Measured properties

## Ce0.8Sm0.2O1.9 (ceramic, total conductivity in air, oxygen content nominal, for O, 623 to 873 K)
Lab-measured results
activation energy of ionic conduction: 0.96 eV